Laboratory data

By experiment, one obtains for Na3.6Y0.8Ti0.2Si2.8O9 (ceramic, Na5YSi4O12 type, grain part, glass-ceramic crystallized 1000 C 5 h, for Na) an activation energy of ionic conduction of 19.8 kJ/mol.

By experiment, one obtains for Li3.25Ge0.25P0.75S4 (polycrystal, for Li) an activation energy of ionic conduction of 20 kJ/mol.